How wide is the bandgap in Li2In2GeSe6? It's 2.3 eV.

BaGe2 is a semiconductor. Its bandgap is approximately 1.0 eV.

K4GeSe4 has a wider bandgap (2.46 eV) than Fe2GeS4 (1.36 eV).

For Hf5Ge3, the bandgap is zero.

GeIrLa is metallic, so its bandgap is 0 eV.